Values from experiment

Q: What effective paramagnetic moment has been measured for CeSb (Fm-3m, cubic, for Ce)?
A: 2.58 μB.

Q: What effective paramagnetic moment has been measured for CeSi (Pnma, FeB type, for Ce)?
A: 2.5 μB.

Q: What effective paramagnetic moment has been measured for GdCl3 (for Gd)?
A: 7.75 μB.

Task: give the experimental result for Er (for Er).
Answer: effective paramagnetic moment 10 μB

Task: give the experimental result for HoAl2 (Fd-3m, C15, for Ho).
Answer: effective paramagnetic moment 10.7 μB

Q: What effective paramagnetic moment has been measured for Mn5Ge3 (P63/mcm, D8_8, for Mn)?
A: 3.3 μB.

Q: What effective paramagnetic moment has been measured for Rb2TbO3 (Rb2PbO3 type, for Tb)?
A: 7.9 μB.

Task: give the experimental result for TbAl (Pbcm, for Tb).
Answer: effective paramagnetic moment 10 μB

Q: What effective paramagnetic moment has been measured for Cr11Ge19 (Mn11Si19 type, for Cr)?
A: 2.13 μB.

Q: What effective paramagnetic moment has been measured for CrSe (P63/mmc, polycrystal, NiAs type, for Cr)?
A: 4.5 μB.

Task: give the experimental result for Tm (paramagnetic state, for Tm, 298 K).
Answer: effective paramagnetic moment 7.61 μB

Q: What effective paramagnetic moment has been measured for DyPd2Si2 (for Dy)?
A: 9.93 μB.

Q: What effective paramagnetic moment has been measured for (Gd0.667Ce0.333)4(La0.334Ba0.333Sr0.333)4Cu6O18.8 (446 phase, for Gd)?
A: 7.97 μB.

Task: give the experimental result for Ce0.8Pr0.2Al2 (average over both rare-earth atoms).
Answer: effective paramagnetic moment 2.72 μB

Q: What effective paramagnetic moment has been measured for Er3Al2 (polycrystal, for Er)?
A: 10.1 μB.

Q: What effective paramagnetic moment has been measured for Tm2O3 (body-centered cubic, for Tm)?
A: 7.28 μB.

Task: give the experimental result for CrF2 (for Cr, 298 K).
Answer: effective paramagnetic moment 4.3 μB

Q: What effective paramagnetic moment has been measured for Sc2FeRu3Rh2B2 (for Fe)?
A: 4 μB.

Task: give the experimental result for CeZn2 (Imma, KHg2 type, for Ce).
Answer: effective paramagnetic moment 2.72 μB

Q: What effective paramagnetic moment has been measured for EuOs4Sb12 (Im-3, filled skutterudite, for Eu)?
A: 7.3 μB.

Q: What effective paramagnetic moment has been measured for Cr0.978Co0.022 (Curie-Weiss fit after subtracting Cr matrix susceptibility, for Co, 348 to 520 K)?
A: 3.5 μB.

Q: What effective paramagnetic moment has been measured for GdPt2 (for Gd)?
A: 8.1 μB.

Task: give the experimental result for Pr0.65Ca0.28Sr0.07MnO3 (per formula unit (one Mn), includes Pr3+ contribution, data up to 800 K, for Mn).
Answer: effective paramagnetic moment 5.35 μB

Task: give the experimental result for GdB4 (for Gd).
Answer: effective paramagnetic moment 8.07 μB

Task: give the experimental result for CsO2 (per O2- superoxide ion, for O, 293 K).
Answer: effective paramagnetic moment 1.89 μB

Task: give the experimental result for DyCo4B (for Co).
Answer: effective paramagnetic moment 2.39 μB

Q: What effective paramagnetic moment has been measured for UOS (P4/nmm, for U)?
A: 2.57 μB.

Task: give the experimental result for NpSb (approximate, for Np).
Answer: effective paramagnetic moment 2.3 μB

Task: give the experimental result for TbCuAl (Fe2P type, for Tb).
Answer: effective paramagnetic moment 10.1 μB

Q: What effective paramagnetic moment has been measured for BaTbO3 (perovskite, for Tb)?
A: 7.75 μB.

Task: give the experimental result for Er2(SO4)3(H2O)8 (mean moment, for Er, 85 K).
Answer: effective paramagnetic moment 9.185 μB

Q: What effective paramagnetic moment has been measured for UPt (Cmcm, CrB type, for U)?
A: 2.62 μB.